Laboratory data

Q: What elastic constant C11 has been measured for Mo?
A: 477 GPa.